Values from experiment

SiO2 (amorphous, 673 K) | lab-measured | thermal conductivity 1.7 W/(m K)
Ge | lab-measured | thermal conductivity 58 W/(m K)
UO2 (uraninite, 298 K) | lab-measured | thermal conductivity 9.6 W/(m K)
Cu0.381Ni0.619 (composition converted from weight %, 293.15 K) | lab-measured | thermal conductivity 22.1 W/(m K)
Si3N4 (ceramic, hot pressed, 293 K) | lab-measured | thermal conductivity 25 W/(m K)
Al2O3 (ceramic, 99.7% Al2O3, density 3.8 g/cm3, 293 to 373 K) | lab-measured | thermal conductivity 18 W/(m K)
Rh (fcc, 298 K) | lab-measured | thermal conductivity 150.6 W/(m K)
ZrSiO4 (I41/amd, zircon, natural mineral, along a, 311 K) | lab-measured | thermal conductivity 4.24 W/(m K)
MoS2 (monolayer, CVD grown, supported on substrate) | lab-measured | thermal conductivity 50 W/(m K)
Fe (800 K) | lab-measured | thermal conductivity 43.3 W/(m K)
Al (approximate, at unspecified elevated temperature) | lab-measured | thermal conductivity 249 W/(m K)
Na (Im-3m, bcc, 293.15 K) | lab-measured | thermal conductivity 141 W/(m K)
HfO2 (P21/c, monoclinic, baddeleyite type) | lab-measured | thermal conductivity 1.14 W/(m K)
CaF2 (polycrystal, hot forged, 300 K) | lab-measured | thermal conductivity 10 W/(m K)
Cd (573 K) | lab-measured | thermal conductivity 87.807 W/(m K)
Zr0.5Hf0.5CoSb0.8Sn0.2 (F-43m, half-Heusler, MgAgAs type, p-type, 300 K) | lab-measured | thermal conductivity 4.1 W/(m K)